Experimental results

| compound | linear thermal expansion coefficient [10⁻⁶/K], experimental |
|---|---|
| ZrO2 (monoclinic, along b, 300 to 777 K) | 2 |
| UN (1273 K) | 9.4 |